Reported measurements

formula & method & core-level binding energy [eV] \\
\hline
C3N4 (powder, graphitic (g-C3N4), N 1s, tertiary nitrogen N-(C)3, for N) & experiment & 400 \\
Si3N4 (amorphous, film, Si 2p, CVD film, for Si) & experiment & 101.4 \\
CoO (film, 2p3/2, C 1s at 284.6 eV, 0.6 nm layer at MgO/Co interface, for Co) & experiment & 780 \\
Zr (4p1/2, for Zr) & experiment & 28.5 \\
Nb (2s, for Nb) & experiment & 2698 \\
Sr (3p3/2, for Sr) & experiment & 269.8 \\
S (S8, S 2p, referenced to C 1s = 285.0 eV, for S) & experiment & 164.2 \\
AlN (P63mc, film, wurtzite, Al 2p, Al-N subpeak, non-polar (11-20) sputtered film with surface oxide, for Al) & experiment & 73.5 \\
Co (3s, for Co) & experiment & 100.9 \\
YBa2Cu3O7 (film, O 1s, cuprate component, for O) & experiment & 529.3 \\
Fe3O4 (powder, Fe 2p1/2, hydrothermally formed, surface rich in Fe2+, for Fe) & experiment & 724.1 \\
Mo (M1 (3s), for Mo) & experiment & 504.6 \\